Ti0.59Nb0.26Mo0.15 (annealed 1000 C, cold rolled 50%) | measured | superconducting temperature 6.1 K
MoRe | measured | superconducting temperature 7.8 K
C (Fd-3m, film, diamond, B-doped, 1.6e21 B per cm3, onset, nanocrystalline) | measured | superconducting temperature 2.7 K
RhBi3 (β, orthorhombic) | measured | superconducting temperature 3.2 K
Bi1.6Pb0.4Sr2Ca2Cu3O10 (pseudo-tetragonal) | measured | superconducting temperature 107 K
Pd2SnYb | measured | superconducting temperature 1.79 K
La3S4 (maximum over carrier concentration, n-type) | measured | superconducting temperature 8.25 K
N0.99Ti | measured | superconducting temperature 4.35 K
Ga (amorphous, film, deposited in oxygen, tentative phase assignment) | measured | superconducting temperature 8.4 K
TaS2 (P63/mmc, 2H) | measured | superconducting temperature 0.6 K
Hg (solid, approximate, resistance drop to zero) | measured | superconducting temperature 4.2 K
V2MnSi (Pm-3n, Cr3Si type, ternary phase, 25 at.% Mn) | measured | superconducting temperature 12.5 K
AsHfOs (P-62m, C22 (Fe2P type)) | measured | superconducting temperature 3.2 K
B2RuY (B2LuRu type (oP16)) | measured | superconducting temperature 7.8 K
Ti0.6Nb0.4 | measured | superconducting temperature 8.7 K
LaSi2 (C_c) | measured | superconducting temperature 2.3 K
SN (P21/c, (SN)x polymer) | measured | superconducting temperature 0.3 K
La (β) | measured | superconducting temperature 5.85 K
LuC2 (I4/mmm, CaC2 type) | measured | superconducting temperature 3.3 K
La1.8Sr0.2CuO4 (I4/mmm, K2NiF4 type) | measured | superconducting temperature 38 K
CeNi2B2C (specific heat peak) | measured | superconducting temperature 0.087 K
Bi2Sr2CaCu2O8 (tetragonal) | measured | superconducting temperature 80 K
TiO (Fm-3m, NaCl type) | measured | superconducting temperature 0.58 K
HgBa2Ca3Cu4O10 (maximum Tc, optimal doping) | measured | superconducting temperature 125 K
LaPd2Sb2 (P4/nmm, polycrystal, CaBe2Ge2 type, onset) | measured | superconducting temperature 1.4 K
SmBa2Cu3O7 (ceramic, nominal x=0) | measured | superconducting temperature 88 K
NaBi | measured | superconducting temperature 2.22 K
RuSr2GdCu2O8 (zero resistance and diamagnetic onset) | measured | superconducting temperature 39 K
Rh0.4Ta0.6 (P42/mnm, D8b) | measured | superconducting temperature 2.35 K
Nb3Si (amorphous, amorphous or highly disordered) | measured | superconducting temperature 3.9 K
La1.8Sr0.2Cu0.99Cr0.01O4 (onset, oxygen content 4-y) | measured | superconducting temperature 23 K
BSr2Ca3Cu4O11 (B-1234, synthesised under high pressure) | measured | superconducting temperature 110 K